Laboratory data

Experiments find that ZnS (at 589.3 nm, 293 K) has a refractive index of 2.37.
Experiment gives Zn3(Fe(CN)6)2 a refractive index of 1.549.